[experimental] EuO (fcc, 298 K): unit cell = a = 5.143 Å
[experimental] SmInO3 (orthorhombic): unit cell = a = 5.589 Å, b = 5.886 Å, c = 8.082 Å
[experimental] PdAl (Pm-3m, CsCl type, phase stable above 1128 K): unit cell = a = 3.049 Å
[experimental] Ba(OH)2 (monoclinic): unit cell = a = 6.783 Å, b = 7.926 Å, c = 9.244 Å
[experimental] CdS (P63mc, wurtzite): unit cell = a = 4.136 Å, c = 6.713 Å
[experimental] V6O11 (triclinic Magnéli phase, 298 K): unit cell = a = 5.448 Å, b = 6.998 Å, c = 30.063 Å
[experimental] Pd3Nb (I4/mmm, D022): unit cell = a = 3.895 Å, c = 7.913 Å
[experimental] Th2N2Te (I4/mmm, U2N2Sb type): unit cell = a = 4.094 Å, c = 13.014 Å
[experimental] MnFe2O3.25 (wustite, reduced sample): unit cell = a = 4.342 Å
[experimental] ZnV2O4 (Fd-3m, spinel): unit cell = a = 8.414 Å
[experimental] Cu0.375TiS2 (P-3m1): unit cell = a = 3.415 Å, c = 5.855 Å
[experimental] Nb0.8V0.2 (arc-melted, annealed): unit cell = a = 3.27 Å